Measured properties

When Fe4N (perovskite type) is measured, the Curie temperature is 761 K.

When CuCr1.4Ti0.6S4 (Fd-3m, spinel) is measured, the Curie temperature is 210 K.

When Ni50.1Mn28.5Ga21.4 (polycrystal, melt-spun fibre, ordering heat-treated) is measured, the Curie temperature is 367.5 K.

When Tb2(SO4)3(H2O)8 is measured, the Curie temperature is 0.15 K.

When Fe (Im-3m, powder, bcc, acicular recording particles) is measured, the Curie temperature is 1040 K.

When Sr1.8Ca0.2FeMoO6 is measured, the Curie temperature is 413 K.

When EuFe4P12 (Im-3, filled skutterudite, approximate value) is measured, the Curie temperature is 100 K.

Researchers measured NiCo2O4 (spinel, approximate) and found that its Curie temperature is 500 K.

Researchers measured UNTe and found that its Curie temperature is 59 K.

Researchers measured MnFe2O4 (Fd-3m, spinel, 20% inverse cation distribution) and found that its Curie temperature is 573 K.

Researchers measured MnCoGeB0.05 (P63/mmc, Ni2In type) and found that its Curie temperature is 260 K.

Researchers measured Pr0.2Dy0.8Al2 (in a field of 19 kOe) and found that its Curie temperature is 65 K.

When UGaIr (P-62m, Fe2P type) is measured, the Curie temperature is 63 K.

When MnSi (film, approximate, helical magnet, strained film thicker than 10 nm) is measured, the Curie temperature is 43 K.

Researchers measured Mn3GaC0.95 and found that its Curie temperature is 265 K.

When LuFe2 is measured, the Curie temperature is 589 K.